Li2O2 (hexagonal) | measured | density 2.363 g/cm³
SrAg (Pnma, orthorhombic) | measured | density 5.13 g/cm³
Cu2S (chalcocite, orthorhombic) | measured | density 5.76 g/cm³
Mg7Si2O8(OH)6 (phase A) | measured | density 2.96 g/cm³
Y2Co17 | measured | density 8.03 g/cm³
ZnSO4(H2O)7 (P212121, goslarite, 298 K) | measured | density 1.9723 g/cm³
HgTl2SnSe4 (tetragonal, X-ray density) | measured | density 7.7871 g/cm³
Rb4Ce(SO4)4(H2O)3 (298 K) | measured | density 3.226 g/cm³
SiO2 (tridymite, mineral, given as specific gravity) | measured | density 2.26 g/cm³
TiO2 (298 K) | measured | density 4.23 g/cm³
Yb2Si2O7 (powder, type C (monoclinic), 293 K) | measured | density 6.01 g/cm³
FeWO4 | measured | density 7.5 g/cm³
CaO | measured | density 3.42 g/cm³
N2 (solid) | measured | density 1.027 g/cm³
K2Ge4O9 (294.65 K) | measured | density 4.12 g/cm³
Pt0.7472Ir0.2528 (polycrystal, annealed) | measured | density 21.66 g/cm³